Laboratory data

- Pd: melting point (measured) 1550 °C
- LiClO3(H2O)3 (congruent melting of hydrate): melting point (measured) 8 °C
- Ag2GeS3 (congruent): melting point (measured) 648 °C
- Na5V12O32: melting point (measured) 535 °C
- ZnCl2: melting point (measured) 325 °C
- Cs2CdI4 (congruent): melting point (measured) 429 °C
- HSO3F: melting point (measured) -89 °C
- NaHSO4: melting point (measured) 178 °C
- Sb2Se3: melting point (measured) 618 °C
- K2Mo2O7: melting point (measured) 500 °C
- SrB6 (cubic): melting point (measured) 2230 °C
- BaTaCl7 (incongruent): melting point (measured) 362 °C
- MgO: melting point (measured) 2810 °C
- Cu (ITS-90 scale): melting point (measured) 1080 °C
- Nb: melting point (measured) 2470 °C
- NdCl3(H2O)6: melting point (measured) 127 °C
- NH4V(SO4)2(H2O)12 (Pa-3): melting point (measured) 49 °C
- MnS (approximate): melting point (measured) 1620 °C
- Ta (monofilament): melting point (measured) 3000 °C
- CaS: melting point (measured) 2600 °C
- ThOF2: melting point (measured) 900 °C
- Ba (Im-3m, bcc): melting point (measured) 730 °C
- Y3Sc2Ga3O12 (Ia-3d, garnet, Cr,Nd-doped): melting point (measured) 1850 °C
- Al2O3: melting point (measured) 2020 °C